Table 9. Bandgap of some solids
Material	E_g (eV)
NiS2	0.27
Zn3GaInS6	3.26